Q: What melting point has been measured for Nb5Si3 (I4/mcm, β, W5Si3 type)?
A: 2480 °C.

Task: give the experimental result for H2O (ice I (hexagonal)).
Answer: melting point 0 °C

Task: give the experimental result for GeH3SiH3.
Answer: melting point -119.7 °C

Task: give the experimental result for S3N3F3.
Answer: melting point 74 °C

Q: What melting point has been measured for Fe?
A: 1534 °C.

Task: give the experimental result for Al2O3 (hexagonal).
Answer: melting point 2045 °C

Task: give the experimental result for Dy2O3 (Ia-3, cubic, Mn2O3 type).
Answer: melting point 2408 °C

Task: give the experimental result for ZnS (wurtzite).
Answer: melting point 1700 °C